compound, source, unit cell
SnPb2O4, measured, "a = 8.722 Å, b = 8.709 Å, c = 6.292 Å"
"Pb12O6Mn5Mg2Cl4(OH)12(SO4)(CO3)4 (P42/nnm, philolithite)", measured, "a = 12.627 Å, c = 12.595 Å"
"LiFePO4 (olivine, Pnma setting)", measured, "a = 10.33 Å, b = 6.01 Å, c = 4.69 Å"
"Gd (Im-3m, β, bcc, phase stable above 1535 K)", measured, a = 4.06 Å